Task: give the experimental result for VBr3 (298 K).
Answer: standard entropy 142.26 J/(mol K)

Q: What standard entropy has been measured for CaAl2Si2O8 (anorthite, adjusted for consistency with phase equilibria, 298 K)?
A: 200.19 J/(mol K).